TlNi₂Se₂ is metallic, so its energy gap is 0 eV.

The energy gap in NiPS₃ amounts to 1.6 eV.

It takes approximately 0.27 eV to lift an electron across the energy gap of U₃Ni₃Sb₄.

The accepted value for the energy gap of Mg₂NiH₄ is 1.68 eV.